composition & method & electron mass [m_e] \\
\hline
InN (F-43m, zincblende) & experiment & 0.04 \\
CdIn2Se4 (approximate, nearly independent of composition across the CdIn2Se4-CdIn2Te4 alloys) & experiment & 0.15 \\
Si (Fd-3m, diamond, density-of-states, one valley, 300 K) & experiment & 0.33 \\
CdAs2 (tetragonal, transverse) & experiment & 0.58 \\
Si (density-of-states, all valleys, 500 K) & experiment & 1.13 \\
Ge (Fd-3m, diamond, longitudinal) & experiment & 1.588 \\
SnS (Pnma, orthorhombic, density-of-states) & experiment & 0.45 \\
Hg0.788Cd0.212Te & experiment & 0.005 \\